Values from experiment

formula & method & melting point [°C] \\
\hline
Bi2Te2S (R-3m, tetradymite) & experiment & 600 \\